Measured properties

Q: What activation energy of ionic conduction has been measured for RbAg4I5 (II, for Ag)?
A: 17 kJ/mol.

Q: What activation energy of ionic conduction has been measured for Li1.2Al0.2Ti1.8(PO4)3 (ceramic, NASICON type, bulk (grain) component, for Li)?
A: 28 kJ/mol.

Q: What activation energy of ionic conduction has been measured for (Ba0.3Sr0.2La0.5)2(In0.9Fe0.1)2O5 (ceramic, cubic perovskite, oxide-ion part from fit of sigma*T; oxygen content 5+delta, for O, 973 to 1273 K)?
A: 97.3 kJ/mol.

Task: give the experimental result for Li2CdCl4 (polycrystal, above 270 °C, for Li).
Answer: activation energy of ionic conduction 49 kJ/mol

Q: What activation energy of ionic conduction has been measured for La0.9Sr0.1AlO3 (ceramic, perovskite, partial ionic conductivity, in air, acceptor-doped, oxygen-deficient O(3-delta), for O, 1073 K)?
A: 92 kJ/mol.

Q: What activation energy of ionic conduction has been measured for (Y2O3)0.095(ZrO2)0.905 (low-temperature regime, before high-temperature crossover, for O)?
A: 111.9 kJ/mol.

Task: give the experimental result for Li6Si2S7 (amorphous, 60Li2S-40SiS2 (mol%) glass, rapid melt quenched, for Li).
Answer: activation energy of ionic conduction 33 kJ/mol

Task: give the experimental result for (CeO2)0.9(Sm2O3)0.1 (Fm-3m, fluorite, for O).
Answer: activation energy of ionic conduction 68 kJ/mol

Task: give the experimental result for SrCe0.95Tb0.05O3 (in dry 10% CH4 + 90% He, for H, 773 to 1173 K).
Answer: activation energy of ionic conduction 49 kJ/mol

Q: What activation energy of ionic conduction has been measured for (ZrO2)0.9(Sm2O3)0.1 (for O)?
A: 92 kJ/mol.

Task: give the experimental result for RbAg4I5 (cubic, for Ag).
Answer: activation energy of ionic conduction 7.1 kJ/mol

Q: What activation energy of ionic conduction has been measured for (ZrO2)0.92(Yb2O3)0.08 (ceramic, cubic, for O)?
A: 80 kJ/mol.

Task: give the experimental result for Li3.5Si0.5P0.5O4 (film, PLD film on Si, for Li).
Answer: activation energy of ionic conduction 52 kJ/mol

Task: give the experimental result for Li2(OH)Cl (on cooling, for Li).
Answer: activation energy of ionic conduction 55.3 kJ/mol

Task: give the experimental result for Li0.30La0.90ScO3 (Pnma, ceramic, orthorhombic perovskite, total conductivity (bulk plus grain boundary), nominal composition, for Li).
Answer: activation energy of ionic conduction 91.6 kJ/mol

Task: give the experimental result for La9.67Si4.5Al1.5O25.75 (P-3, ceramic, apatite, 96.7% dense, for O).
Answer: activation energy of ionic conduction 60 kJ/mol

Task: give the experimental result for NaCl (extrinsic, low-temperature region, for Na, 643 to 833 K).
Answer: activation energy of ionic conduction 74 kJ/mol

Q: What activation energy of ionic conduction has been measured for (ZrO2)0.92(Y2O3)0.08 (for O)?
A: 96 kJ/mol.

Q: What activation energy of ionic conduction has been measured for Li3.45Sn0.09Si0.36P0.55S4 (LGPS type, for Li)?
A: 19 kJ/mol.

Task: give the experimental result for NaAl11O17 (β-alumina, for Na).
Answer: activation energy of ionic conduction 11.1 kJ/mol

Task: give the experimental result for NaCl (extrinsic, for Na, 643 to 833 K).
Answer: activation energy of ionic conduction 74 kJ/mol

Task: give the experimental result for Li3.4Si0.4P0.6S4 (polycrystal, for Li).
Answer: activation energy of ionic conduction 28 kJ/mol

Q: What activation energy of ionic conduction has been measured for CuPb3Br7 (for Cu)?
A: 22 kJ/mol.

Task: give the experimental result for Li4.8Si0.2Al0.8S4 (for Li).
Answer: activation energy of ionic conduction 50.3 kJ/mol